Reported measurements

BiCuSeO (undoped, p-type, approximate; low-temperature carrier density about 1e18 per cm3, 923 K) was studied experimentally, and its Seebeck coefficient equals 425 μV/K.
Tl2Ba2Ca0.95Y0.05Cu1.92Co0.08O8 (ceramic, Tl-2212, nominal cations, 300 K) was studied experimentally, and its Seebeck coefficient equals 9.8 μV/K.
CoSb3 (3e+18 carriers per cm³, skutterudite, Ni-doped, n-type, 298 K) was studied experimentally, and its Seebeck coefficient equals -350 μV/K.
As measured, LaC2 is found to have a Seebeck coefficient of -9 μV/K.